By experiment, one obtains for PdCl2 (anhydrous) a melting point of 678 °C.
Measurements on PbO (β) yield a melting point of 886 °C.
Measurements on VCl4 yield a melting point of -28 °C.
By experiment, one obtains for CrBr2 a melting point of 844 °C.
Measurements on Na5Tm9F32 yield a melting point of 950 °C.
By experiment, one obtains for Sr a melting point of 771 °C.
By experiment, one obtains for LiClO3(H2O)3 (congruent) a melting point of 8.1 °C.
By experiment, one obtains for CaZrO3 (approximate) a melting point of 2350 °C.
By experiment, one obtains for LiYF4 (I41/a, scheelite) a melting point of 830 °C.
Measurements on Cr11Ge8 (incongruent (peritectic)) yield a melting point of 1160 °C.
Measurements on La0.3Sr0.7Al0.65Ta0.35O3 (cubic perovskite) yield a melting point of 1840 °C.
Measurements on La2Tl yield a melting point of 1260 °C.
By experiment, one obtains for Y2O3 (approximate, from phase diagram) a melting point of 2430 °C.
By experiment, one obtains for OsF5 (monoclinic) a melting point of 70 °C.
Measurements on MgTiO3 yield a melting point of 1690 °C.
By experiment, one obtains for SrSi2 a melting point of 1100 °C.